Values from experiment

| formula | magnetic order, measured |
|---|---|
| SmNi3FeB (metamagnetic transition at lower temperature) | ferromagnetic |
| (V0.989Cr0.011)2O3 (low-temperature insulating phase) | antiferromagnetic |
| LiFe0.8Mn0.2PO4 | antiferromagnetic |
| Dy2ZrS5 (powder) | antiferromagnetic |